As measured, Ni(NO3)2(H2O)6 (monoclinic) is found to have a melting point of 57 °C.
Cu (commercially pure wrought copper, C10100-C10300) was studied experimentally, and its melting point equals 1083 °C.
Nd2O3 (hexagonal) was studied experimentally, and its melting point equals 2233 °C.
As measured, Ni3S2 (β, freezing temperature of melt) is found to have a melting point of 794 °C.
Pm was studied experimentally, and its melting point equals 1027 °C.
KGd3Cl10 (congruent) was studied experimentally, and its melting point equals 580 °C.
NaF (cubic) was studied experimentally, and its melting point equals 997 °C.
Na2Ca(CO3)2 (hexagonal, in CO2 gas) was studied experimentally, and its melting point equals 812 °C.
As measured, FeSe2 (marcasite, incongruent (peritectic decomposition)) is found to have a melting point of 585 °C.
As measured, Sm4Si3O12 is found to have a melting point of 1920 °C.
As measured, UB2 (hexagonal) is found to have a melting point of 2300 °C.
As measured, Pt0.678Rh0.322 (20% Rh, taken as weight percent) is found to have a melting point of 1900 °C.
Sn (white tin (tetragonal)) was studied experimentally, and its melting point equals 231.9 °C.
Y2Al3 (incongruent) was studied experimentally, and its melting point equals 1085 °C.
Be3Al2(SiO3)6 (beryl) was studied experimentally, and its melting point equals 1420 °C.
As measured, H2SeO4(H2O) is found to have a melting point of 25 °C.
Tl4PbTe3 (congruent) was studied experimentally, and its melting point equals 607 °C.
As measured, UAl2 is found to have a melting point of 1590 °C.
K0.3Na0.7NO2 (solid solution at melting-curve minimum) was studied experimentally, and its melting point equals 230.5 °C.
PbTe (maximum melting point, slightly Te-rich (50.002 at.% Te)) was studied experimentally, and its melting point equals 924 °C.
As measured, LiAlSi4O10 (petalite) is found to have a melting point of 1300 °C.
As measured, MgF2 (P42/mnm, SnO2 type) is found to have a melting point of 1263 °C.
As measured, CdGeP2 (or peritectic or liquidus temperature) is found to have a melting point of 776 °C.
MgFe2O4 (incongruent) was studied experimentally, and its melting point equals 1750 °C.